[measured] GaSe0.88S0.12 (at 1547 nm): refractive index = 2.733
[measured] Mn2SiO4 (at 589 nm, tephroite, middle principal value): refractive index = 1.786
[measured] K2TiSi6O15 (P-1, at 589 nm, davanite, least principal value): refractive index = 1.66
[measured] PbWO4 (P21/c, at 589 nm, monoclinic, middle principal value): refractive index = 2.27
[measured] MgO (at 500 nm): refractive index = 1.76
[measured] Ca3Al2Si3O12 (at 589 nm, grossular, approximate, natural mineral): refractive index = 1.74
[measured] RbGa(SO4)2(H2O)12 (at 431 nm, alum, relative to air, 286 to 288 K): refractive index = 1.4758
[measured] Ca2Mg5Si8O22(OH)2 (C2/m, at 589 nm, tremolite, least principal value): refractive index = 1.608
[measured] PbCu(AsO4)(OH) (at 589 nm, duftite, least principal value): refractive index = 2.03
[measured] SrSiO3 (at 589 nm, monoclinic, smaller of two listed indices): refractive index = 1.599
[measured] SiC (at 590 nm, hexagonal, in the basal plane): refractive index = 2.647
[measured] Al(OH)3 (at 589 nm, gibbsite, greatest principal value, 298 K): refractive index = 1.587